Experimental results

Experiment gives BeO a heat capacity of 26.16 J/(mol K).